Laboratory data

[measured] PrMnSi2 (TbFeSi2 type, below 35 K; ferromagnetic Mn sublattice above): magnetic order = antiferromagnetic
[measured] NaFeO2 (α, commensurate collinear ground state): magnetic order = antiferromagnetic